Measured properties

compound, source, core-level binding energy [eV]
"W (4s, for W)", experimental, 593.8
"La2O3 (O 1s, referenced to adventitious C 1s at 284.6 eV, for O)", experimental, 528.8
"SiO2 (2p3/2, for Si)", experimental, 103.4
"Ir (4p1/2, for Ir)", experimental, 577
"P (2s, relative to Fermi level, for P)", experimental, 189
"Ag0.91Au0.09 (4d5/2, for Au)", experimental, 334.9
"Y0.50Ca0.50MnO3 (1s, C 1s at 284.8 eV, for O)", experimental, 529.8
"BiOCl (powder, tetragonal, 4f5/2, for Bi)", experimental, 164.3
"Si (Si 2p, Si0 substrate signal under thin organosiloxane film, for Si)", experimental, 99.5
"B2O3 (1s, for B)", experimental, 193.9
"ZrO2 (cubic, 3d3/2, for Zr)", experimental, 184.4
"TiO2 (film, 2p3/2, component in anodic oxide coating on Ti-Ag, for Ti)", experimental, 458.7
"La0.8Th0.2CoO3 (O 1s, unreduced oxide, lattice oxygen, for O)", experimental, 529.8
"MgF2 (2p3/2, for Mg)", experimental, 50.7
"ZnI2 (3d5/2, for I)", experimental, 619.8
"Pb (5d3/2, for Pb)", experimental, 20
"Se (3d5/2, for Se)", experimental, 55.6
"Pr6O11 (Pr 3d main peak, after Xe-ion sputtering, C 1s at 284.6 eV, for Pr)", experimental, 932
"KI (3s, charging-corrected, relative to vacuum, for K)", experimental, 37.6
"B(OH)3 (1s, for B)", experimental, 193.2
"Ni (Ni 2p3/2, C 1s reference 284.6 eV, for Ni)", experimental, 852.2
"ZnO (Zn 2p3/2, component in corrosion layer on steel, for Zn)", experimental, 1022.2
"Hf2InC (4f, for Hf)", experimental, 13
"SrMn0.98Ni0.02O3 (P63/mmc, powder, hexagonal, 2p1/2, Mn3+ component, for Mn)", experimental, 653.8